compound, source, heat of fusion [kJ/mol]
Sb, lab-measured, 19.89
"Na (Im-3m, bcc)", lab-measured, 2.603
K2WO4, lab-measured, 31
"NaF (Fm-3m, NaCl structure)", lab-measured, 33.6